According to lab measurements, AgCl has a Young's modulus of 20 GPa. In the laboratory, Pt64Ni16P20 (amorphous) shows a Young's modulus of 96 GPa. In the laboratory, Bi0.5Sb1.5Te3 (polycrystal, ball milled, spark plasma sintered, grain size about 0.5 um) shows a Young's modulus of 48 GPa. In the laboratory, Al2O3 (ceramic, 5% porosity) shows a Young's modulus of 369 GPa. In the laboratory, ZnS (polycrystal, hot-pressed Irtran, 773 K) shows a Young's modulus of 73.8 GPa. In the laboratory, Sn (polycrystal, tetragonal) shows a Young's modulus of 54.29 GPa. In the laboratory, Mg65Y15Cu20 (amorphous, bulk metallic glass) shows a Young's modulus of 41 GPa. According to lab measurements, Cu0.706Zn0.294 (rolled brass, 70% Cu 30% Zn) has a Young's modulus of 100 GPa. According to lab measurements, CsI (polycrystal, cubic, polycrystal average from single-crystal data, 293 K) has a Young's modulus of 18 GPa. According to lab measurements, SiO2 (amorphous, silica glass) has a Young's modulus of 69.6 GPa. According to lab measurements, Cu (film, annealed foil, (111) texture, in-plane) has a Young's modulus of 160 GPa. In the laboratory, Cu (bulk value) shows a Young's modulus of 125 GPa. According to lab measurements, Mg has a Young's modulus of 44.33 GPa. In the laboratory, Ta (bcc) shows a Young's modulus of 185.7 GPa. According to lab measurements, ZrO2 (ceramic, highly dense) has a Young's modulus of 220 GPa. According to lab measurements, Ta (773 K) has a Young's modulus of 171 GPa.